Reported measurements

## Sr3U11O36 (298.15 K)
Measured results
formation enthalpy: -15900 kJ/mol

## NH4HSO4 (298 K)
Measured results
formation enthalpy: -1030 kJ/mol

## V2C (cph metal sublattice, 298 K)
Measured results
formation enthalpy: -138 kJ/mol

## (NH4)2O(Al2O3)3(SO3)5(H2O)9
Measured results
formation enthalpy: -11500 kJ/mol